Reported measurements

Measurements on Na0.77CoO2 (powder, monoclinic) yield a unit cell of a = 4.86 Å, b = 2.89 Å, c = 5.77 Å. Measurements on PrMg3 (Fm-3m, BiF3 type) yield a unit cell of a = 7.39 Å. Measurements on TbCo0.7Cu0.3 (I41/amd, MoB type) yield a unit cell of a = 3.88 Å, c = 20.44 Å. By experiment, one obtains for Cr23C6 (Fm-3m, Cr23C6 type) a unit cell of a = 10.66 Å. Measurements on Sn19.2In4.8As20.16I8 (clathrate-I) yield a unit cell of a = 11.18 Å. By experiment, one obtains for Cu2ZnSiSe4 a unit cell of a = 7.83 Å, b = 6.73 Å, c = 6.44 Å. By experiment, one obtains for Ca2(SiO3(OH))F(H2O) (bultfonteinite, triclinic cell) a unit cell of a = 10.99 Å, b = 8.18 Å, c = 5.67 Å. By experiment, one obtains for UN2 (face-centred cubic) a unit cell of a = 5.31 Å. Measurements on Mn (γ, 1368 K) yield a unit cell of a = 3.86 Å. Measurements on AgZn (Im-3m, β, A2, high-temperature phase) yield a unit cell of a = 3.16 Å. Measurements on NaFeP2O7 (I (low temperature)) yield a unit cell of a = 7.11 Å, b = 10 Å, c = 8.08 Å. By experiment, one obtains for BaF2 (Fm-3m) a unit cell of a = 6.19 Å.